Laboratory data

composition & method & pressure derivative of the bulk modulus \\
\hline
TlF & experiment & 4.2 \\
NaCl (mean over temperature range, from equation-of-state fit to compression, ultrasonic and shock data, 298 to 773 K) & experiment & 5.5 \\